Reported measurements

| compound | linear thermal expansion coefficient [10⁻⁶/K], measured |
|---|---|
| Al6Si2O13 (ceramic) | 5.3 |
| NbC (293 to 1873 K) | 7.15 |
| UAl3 (700 K) | 16.1 |
| GaAs (300 K) | 5.5 |
| C (P63/mmc, graphite, in the basal plane) | -1.8 |
| Al2O3 (ceramic, 99.7% Al2O3) | 5.6 |
| V (body-centered cubic, 296 to 773 K) | 9.61 |
| BaTiO3 (rhombohedral, pseudocubic cell axis, along a, 113 to 174 K) | 7.8 |